Ga2O3 (C2/m, film, 2.5e+17 carriers per cm³, β, Si-doped, LPCVD homoepitaxial on (010), 298 K) by measurement -> electron mobility 100 cm²/(V s)
SnSe0.96Br0.04 (polycrystal, 1e+18 carriers per cm³, n-type, nominal composition, grain-boundary limited, Hall) by measurement -> electron mobility 0.32 cm²/(V s)
Ge (high-purity, undoped) by measurement -> electron mobility 3900 cm²/(V s)
Sb2Se3 (Pnma, orthorhombic) by measurement -> electron mobility 75 cm²/(V s)
GaSb (highest value obtained, drift, 300 K) by measurement -> electron mobility 3750 cm²/(V s)
Cd0.18Hg0.82Te (film, 1e+17 carriers per cm³, n-type, as-grown by MBE at 160 C, higher Hg flux, Hall, 300 K) by measurement -> electron mobility 6500 cm²/(V s)
ZnS (β, 300 K) by measurement -> electron mobility 165 cm²/(V s)
InSb (3e+14 carriers per cm³, n-type, ohmic (low field), 77 K) by measurement -> electron mobility 560000 cm²/(V s)